As measured, TlAg2Au3Sb10S10 (criddleite, calculated from X-ray cell) is found to have a density of 6.6 g/cm³.
Tb (hexagonal) was studied experimentally, and its density equals 8.3 g/cm³.
As measured, Ag2SnSe3 (cubic, synthesized at 6.5 GPa and 1000 C) is found to have a density of 7 g/cm³.
As measured, W (β, cubic) is found to have a density of 19 g/cm³.
Sb (rhombohedral, 293 K) was studied experimentally, and its density equals 6.7 g/cm³.
As measured, Kr (solid, solidified gas) is found to have a density of 3.1 g/cm³.
As measured, Fe (solid at melting point, 1811 K) is found to have a density of 7.2 g/cm³.
As measured, PbSnS2 (Pnma, teallite, GeS type, 298 K) is found to have a density of 6.5 g/cm³.
CrK(SO4)2(H2O)12 was studied experimentally, and its density equals 1.8 g/cm³.
As measured, Cu2GeSe3 (cubic) is found to have a density of 5.7 g/cm³.
Fe3O4 was studied experimentally, and its density equals 5.2 g/cm³.
NaSbS2 (Fm-3m, β, NaCl type, high-temperature modification, directly measured, not X-ray density) was studied experimentally, and its density equals 3.5 g/cm³.
Rb2SeO4 was studied experimentally, and its density equals 3.9 g/cm³.
As measured, NaFePO4 (Pnma, marićite, calculated from X-ray cell) is found to have a density of 3.6 g/cm³.
NaAlSi3O8 (albite, 298 K) was studied experimentally, and its density equals 2.6 g/cm³.
C (P63/mmc, graphite, hexagonal, X-ray density from cell) was studied experimentally, and its density equals 2.3 g/cm³.